Measured properties

Al2O3 (1600 K) | lab-measured | Knoop hardness 160 kgf/mm²
VC ((001) face, along [100], 298 K) | lab-measured | Knoop hardness 2070 kgf/mm²
Al2O3 (abrasive grain) | lab-measured | Knoop hardness 2200 kgf/mm²
La2O2S (P-3m1, hexagonal) | lab-measured | Knoop hardness 780 kgf/mm²
SiO2 (P3221, α-quartz, along c) | lab-measured | Knoop hardness 900 kgf/mm²
TiB2 (P6/mmm, AlB2 type, 30 g load) | lab-measured | Knoop hardness 3370 kgf/mm²
Al2O3 (ceramic, approximate, 99.5% Al2O3, below 0.5% porosity) | lab-measured | Knoop hardness 2000 kgf/mm²
ZrC | lab-measured | Knoop hardness 2100 kgf/mm²
Re (P63/mmc, hcp, annealed rod) | lab-measured | Knoop hardness 270 kgf/mm²
AlN (ceramic, 298 K) | lab-measured | Knoop hardness 1225 kgf/mm²
Al2O3 (R-3c, corundum, ruby (Cr-doped), Verneuil, indenter axis parallel to c, after thermal treatment, along c) | lab-measured | Knoop hardness 2730 kgf/mm²
BN (cubic, HK-0.1, load 0.1 kgf) | lab-measured | Knoop hardness 4700 kgf/mm²
NaCl (rocksalt) | lab-measured | Knoop hardness 18 kgf/mm²
HfC (face-centered cubic) | lab-measured | Knoop hardness 2300 kgf/mm²
MnTe ((0001) face) | lab-measured | Knoop hardness 115 kgf/mm²
SiC (polycrystal, 100 g load) | lab-measured | Knoop hardness 2500 kgf/mm²
ZnSe | lab-measured | Knoop hardness 150 kgf/mm²
Si3N4 (ceramic, hot-pressed, 0.5 kg load) | lab-measured | Knoop hardness 1610 kgf/mm²
YbB12 (Fm-3m, UB12 type, 100 g load) | lab-measured | Knoop hardness 2400 kgf/mm²
B4C (ceramic, hot-pressed) | lab-measured | Knoop hardness 3000 kgf/mm²
MoC (ceramic, 100 g load, hot pressed, 90.7% dense, 298 K) | lab-measured | Knoop hardness 1040 kgf/mm²
WC (HK 50) | lab-measured | Knoop hardness 2350 kgf/mm²
Be2C (100 g load) | lab-measured | Knoop hardness 2690 kgf/mm²
WSi2 (100 g load) | lab-measured | Knoop hardness 1090 kgf/mm²
Al2O3 (R-3c, corundum, 0.1 kgf load) | lab-measured | Knoop hardness 2060 kgf/mm²
ZrN (Fm-3m, NaCl type, 30 g load) | lab-measured | Knoop hardness 1983 kgf/mm²
TiC (approximate) | lab-measured | Knoop hardness 2750 kgf/mm²
HfO2 | lab-measured | Knoop hardness 780 kgf/mm²
Ag (bulk, 15 g load) | lab-measured | Knoop hardness 61 kgf/mm²
WC | lab-measured | Knoop hardness 2080 kgf/mm²
CaCO3 (R-3c, calcite) | lab-measured | Knoop hardness 130 kgf/mm²
TiC (Fm-3m, NaCl type, 100 g load) | lab-measured | Knoop hardness 1905 kgf/mm²